In the laboratory, Y3Fe5O12 shows a Curie temperature of 560 K.
According to lab measurements, GdRhSi (Pnma, TiNiSi type) has a Curie temperature of 100 K.
According to lab measurements, Th6Mn23H30 (approximate value, hydrogen content approximate) has a Curie temperature of 329 K.
According to lab measurements, La0.7Ba0.297Ca0.003MnO3 (R-3c, polycrystal, rhombohedral, from minimum of dM/dT at 100 Oe) has a Curie temperature of 333 K.
According to lab measurements, Er (to conical ferromagnetic, from antiferromagnetic phase) has a Curie temperature of 20 K.
According to lab measurements, CuRh1.8Cr0.2Se4 has a Curie temperature of 15 K.
In the laboratory, YFe3 shows a Curie temperature of 549 K.
In the laboratory, Fe3Pt (Pm-3m, Cu3Au type, ordered state) shows a Curie temperature of 430 K.
According to lab measurements, Pt3Mn (polycrystal, atomically ordered) has a Curie temperature of 400 K.
In the laboratory, PrNiSi2 (Cmcm, CeNiSi2 type) shows a Curie temperature of 20 K.
According to lab measurements, Y3Fe5O12 (Ia-3d, garnet, ferrimagnetic Néel temperature) has a Curie temperature of 560 K.
According to lab measurements, Fe82B12Si6 (amorphous, stress relieved at 620 K) has a Curie temperature of 610 K.
In the laboratory, TlNiF3 (6H) shows a Curie temperature of 150 K.
In the laboratory, NiCr2O4 (ferrimagnetic) shows a Curie temperature of 73 K.
According to lab measurements, Cu2OSeO3 (helimagnetic ordering) has a Curie temperature of 59 K.
According to lab measurements, Ni50Mn25Ga25 (austenite) has a Curie temperature of 380 K.
In the laboratory, Fe3O4 (Fd-3m, inverse spinel) shows a Curie temperature of 847 K.
According to lab measurements, Gd65Co35 (amorphous, foil) has a Curie temperature of 170 K.
According to lab measurements, Fe1.6Ge0.2Cu1.2O4 (approximate) has a Curie temperature of 700 K.
According to lab measurements, CoS1.97 has a Curie temperature of 122 K.
According to lab measurements, Gd1.14Fe4B4 has a Curie temperature of 20 K.
According to lab measurements, Ni49.95Mn25.9Ga20.2Co3.9 (polycrystal, tetragonal martensite, quenched from 1173 K) has a Curie temperature of 325 K.
According to lab measurements, Li0.62Ti0.32Fe2.03O4 (Fd-3m, powder, spinel) has a Curie temperature of 775 K.
According to lab measurements, LaFe10.97Co1.03Si (Fm-3c, NaZn13 type, approximate value, second-order transition) has a Curie temperature of 293 K.